[experimental] C (at 600 nm, graphite, in the basal plane, 298 K): refractive index = 2.8
[experimental] KNO3 (at 589 nm, orthorhombic nitre, mean refractive index): refractive index = 1.4
[experimental] SrF2 (at 300 nm): refractive index = 1.5
[experimental] LaF3 (film, nominal value for optical coatings): refractive index = 1.6